Reported measurements

Task: give the experimental result for NaDyP2Se6.
Answer: unit cell a = 6.725 Å, b = 7.482 Å, c = 9.652 Å